Reported measurements

Experiments find that Li3Ag (D8_1-3) has a unit cell of a = 9.94 Å. Experiments find that YBa2Cu4O8 (polycrystal) has a unit cell of a = 3.843 Å, b = 3.873 Å, c = 27.254 Å. Experiment gives Mo4Re2Te8 a unit cell of a = 10.22 Å, c = 11.51 Å. Experiments find that Na3ZrF7 (I4/mmm, α-Na3UF7 type) has a unit cell of a = 5.31 Å, c = 10.5 Å. Experiment gives Mn2Y8Si6O26 (apatite) a unit cell of a = 9.32 Å, c = 6.69 Å. Experiments find that BaMnF4 (orthorhombic) has a unit cell of c = 5.998 Å. Experiment gives Th8Al4H12 (I4/mcm, 83 K) a unit cell of a = 7.667 Å, c = 6.397 Å. Experiment gives Li (Im-3m, bcc (A2), 80 K) a unit cell of a = 3.46 Å. Experiments find that ZrO2 (cubic) has a unit cell of a = 5.11 Å. Experiments find that C (Fd-3m, diamond, 293 K) has a unit cell of a = 3.564 Å. Experiments find that Bi2Sr2Ca2Cu3O10 (Bi2223) has a unit cell of a = 5.39 Å, b = 5.39 Å, c = 37.1 Å. Experiments find that La1.76Sr0.24CuO4 (oxygen-deficient) has a unit cell of a = 5.363 Å, b = 5.338 Å, c = 13.167 Å. Experiments find that LiH (Fm-3m, rock-salt, natural lithium, 798 K) has a unit cell of a = 4.188 Å. Experiment gives Ba2Co9O14 (R-3m, ceramic) a unit cell of a = 5.7 Å, c = 28.926 Å. Experiment gives MnP (oP8) a unit cell of a = 5.91 Å. Experiments find that Ag5.6Hg1.2GeSe6 (γ, orthorhombic) has a unit cell of a = 7.696 Å, b = 7.696 Å, c = 10.884 Å. Experiments find that Pu0.3U0.7 (ζ, pseudo-cubic, pseudo-cubic cell) has a unit cell of a = 10.651 Å. Experiment gives Na3Hg2 (Na3Hg2 type) a unit cell of a = 8.459 Å, c = 7.708 Å. Experiment gives Mn4N (Pm-3m, Fe4N type) a unit cell of a = 3.857 Å. Experiment gives Na2CO3 (monoclinic) a unit cell of a = 8.906 Å, b = 5.238 Å, c = 6.045 Å. Experiment gives Mn2Ca(BeSiO4)3 (trimerite) a unit cell of b = 7.6 Å. Experiment gives HoFe10Si2 (I4/mmm, ThMn12 type) a unit cell of a = 8.39 Å, c = 4.749 Å. Experiment gives Cd2Hg2Br2S2 (orthorhombic) a unit cell of a = 9.053 Å, b = 18.467 Å, c = 4.635 Å. Experiments find that NdMn2O5 (298 K) has a unit cell of a = 7.54 Å, b = 8.63 Å, c = 5.7 Å. Experiment gives CoCr (σ tP30) a unit cell of a = 8.76 Å. Experiment gives RhSn2 (orthorhombic (pseudo-tetragonal)) a unit cell of a = 6.319 Å, b = 6.319 Å, c = 11.97 Å. Experiment gives Na0.1K0.9Cl a unit cell of a = 6.235 Å. Experiments find that PtTe2 (P-3m1, CdI2 type) has a unit cell of a = 4.023 Å, c = 5.22 Å. Experiment gives Ti2Rh (I4/mmm, MoSi2 type) a unit cell of a = 3.078 Å, c = 9.882 Å. Experiments find that PrNi2B2C (I4/mmm, 298 K) has a unit cell of a = 3.696 Å. Experiments find that LiH (Fm-3m, NaCl type, 298 K) has a unit cell of a = 4.08 Å. Experiment gives MnOOH (feitknechtite, β) a unit cell of a = 8.6 Å, c = 9.3 Å.